In the laboratory, La (isotropic aggregate, extrapolated to 0 K, averaged literature data, 0 K) shows a shear modulus of 16.67 GPa.

In the laboratory, Ti3AlC2 (312 MAX phase) shows a shear modulus of 124 GPa.

In the laboratory, Cu (value used in dislocation work-hardening analysis) shows a shear modulus of 45.01 GPa.

According to lab measurements, GeO2 (P42/mnm, tetragonal) has a shear modulus of 150 GPa.

According to lab measurements, AgBr (treated as isotropic solid) has a shear modulus of 8.7 GPa.

According to lab measurements, Sn has a shear modulus of 18 GPa.

In the laboratory, Cu (minimum over crystal directions, 298 K) shows a shear modulus of 30.6 GPa.

According to lab measurements, Cd has a shear modulus of 24.1 GPa.